Experimental results

Measurements on PbTe (Fm-3m, NaCl type, longitudinal, 300 K) yield an electron mass of 0.24 m_e.
By experiment, one obtains for GaN (P63mc, wurtzite, in the basal plane) an electron mass of 0.23 m_e.
By experiment, one obtains for GaAs (F-43m, zincblende, Gamma minimum, 300 K) an electron mass of 0.063 m_e.
By experiment, one obtains for CdIn2S4 (70 to 500 K) an electron mass of 0.19 m_e.
By experiment, one obtains for Ge (Fd-3m, diamond, L minimum, longitudinal) an electron mass of 1.64 m_e.
By experiment, one obtains for Ge (longitudinal) an electron mass of 1.57 m_e.
By experiment, one obtains for Bi2Te3 (R-3m, cyclotron mass, B parallel to c, in the basal plane) an electron mass of 0.06 m_e.
Measurements on AlAs (from low-temperature measurements, longitudinal) yield an electron mass of 1.1 m_e.
Measurements on SiC (6H, transverse) yield an electron mass of 0.42 m_e.
By experiment, one obtains for EuO an electron mass of 0.42 m_e.
Measurements on CdTe (density-of-states) yield an electron mass of 0.11 m_e.
By experiment, one obtains for Si (longitudinal, 1.26 K) an electron mass of 0.9136 m_e.